## CdTe (acceptor, for Cu)
Experimental results
defect level above the valence band: 147 meV

## GaAs (acceptor, neutral Mn acceptor, liquid-helium temperature, for Mn)
Experimental results
defect level above the valence band: 113 meV

## Ge (acceptor, optical ionisation energy, for Ga)
Experimental results
defect level above the valence band: 11 meV

## SiC (R3m, 15R, acceptor, cubic-like site, for B)
Experimental results
defect level above the valence band: 700 meV

## ZnSe (film, acceptor, shallow, corrected to unstrained ZnSe, for P)
Experimental results
defect level above the valence band: 88 meV

## GaP (acceptor, P site, low concentration, for Ge)
Experimental results
defect level above the valence band: 265 meV

## CdS (acceptor, cation site, for Na)
Experimental results
defect level above the valence band: 169 meV

## Ge (double acceptor, assignment to Cu-Li not definitive, for Cu-Li complex)
Experimental results
defect level above the valence band: 270 meV

## Si (donor-like, assuming temperature-independent capture cross section, for CdFe complex)
Experimental results
defect level above the valence band: 485 meV

## GaAs (acceptor, hole binding energy, for Zn)
Experimental results
defect level above the valence band: 31 meV

## SiC (P63mc, 6H, acceptor, hexagonal-like site, for B)
Experimental results
defect level above the valence band: 698 meV